Ag (third-law, heat capacities fitted to a universal curve, 298 K) by measurement -> standard entropy 10.2 cal/(mol K)
CdCl2 (298 K) by measurement -> standard entropy 27.55 cal/(mol K)
Na2Si2O5 (SOL-A, 298 K) by measurement -> standard entropy 39.21 cal/(mol K)
PuC0.81 (298.15 K) by measurement -> standard entropy 16.84 cal/(mol K)
AlCl3 (298.15 K) by measurement -> standard entropy 26.1 cal/(mol K)
UOCl (298 K) by measurement -> standard entropy 24.6 cal/(mol K)
FeSe1.14 (298 K) by measurement -> standard entropy 20.95 cal/(mol K)
SrMoO4 (298 K) by measurement -> standard entropy 34.7 cal/(mol K)
OsP2 (298 K) by measurement -> standard entropy 20 cal/(mol K)
Cd (298 K) by measurement -> standard entropy 12.4 cal/(mol K)
HgS (listed separately from red HgS) by measurement -> standard entropy 21.1 cal/(mol K)
NaAlSiO4 (nepheline, 298 K) by measurement -> standard entropy 29.7 cal/(mol K)